Measured properties

Experiments find that Au has a pressure derivative of the bulk modulus of 6.4.
Experiments find that SrTe (Fm-3m, B1) has a pressure derivative of the bulk modulus of 5.
Experiment gives Mg2SiO4 (Pnma, forsterite, adiabatic modulus, at about the Debye temperature) a pressure derivative of the bulk modulus of 5.
Experiment gives Zr a pressure derivative of the bulk modulus of 4.1.
Experiments find that NH3 (ice) has a pressure derivative of the bulk modulus of 5.3.
Experiments find that CaO (adiabatic bulk modulus, 298 K) has a pressure derivative of the bulk modulus of 5.
Experiments find that Zn (P63/mmc, hcp) has a pressure derivative of the bulk modulus of 4.4.
Experiment gives MgO (300 K) a pressure derivative of the bulk modulus of 4.2.
Experiments find that MgSiO3 (perovskite, 298 K) has a pressure derivative of the bulk modulus of 4.
Experiments find that Si (77.2 K) has a pressure derivative of the bulk modulus of 4.2.
Experiment gives Fe (298 K) a pressure derivative of the bulk modulus of 4.7.
Experiments find that P has a pressure derivative of the bulk modulus of 4.5.
Experiments find that Fe3S (I-4, tetragonal, Cr3P type, isothermal, fitted with K = 156 GPa, NaCl-B2 pressure scale, 300 K) has a pressure derivative of the bulk modulus of 3.8.
Experiments find that AlN (Fm-3m, rocksalt) has a pressure derivative of the bulk modulus of 4.8.
Experiment gives GaAs (4-coordinate) a pressure derivative of the bulk modulus of 4.5.
Experiment gives Si (4-coordinate) a pressure derivative of the bulk modulus of 4.2.
Experiment gives UO2 (Fm-3m, fluorite, uncertainty 3.6) a pressure derivative of the bulk modulus of 3.7.
Experiments find that RbCl (6-coordinated) has a pressure derivative of the bulk modulus of 5.4.
Experiments find that MgAl5.2O8.8 (Fd-3m, spinel, adiabatic modulus, 298 K) has a pressure derivative of the bulk modulus of 4.2.
Experiment gives CaZrO3 a pressure derivative of the bulk modulus of 5.9.
Experiment gives AgBr (Fm-3m, rock salt, isothermal modulus, 298 K) a pressure derivative of the bulk modulus of 7.1.
Experiments find that NaAlSiO4 (Pnma, calcium ferrite type, third-order Birch-Murnaghan fit, K0 and K0' both refined) has a pressure derivative of the bulk modulus of 4.6.
Experiments find that NaI (isothermal) has a pressure derivative of the bulk modulus of 4.1.
Experiment gives GdSr2RuCu2O8 (tetragonal, Birch-Murnaghan fit to 32 GPa) a pressure derivative of the bulk modulus of 8.5.